formula & method & superconducting temperature [K] \\
\hline
Pd7P3 (complex, low temperature) & experiment & 0.7 \\
La80Au20 (amorphous, liquid quenched) & experiment & 3.5 \\
V3Si0.4Ge0.6 & experiment & 7.2 \\
Tl2Ba2CaCu2O8 (film, Tl-2212, on CeO2-buffered sapphire, thalliated at 730 C) & experiment & 101 \\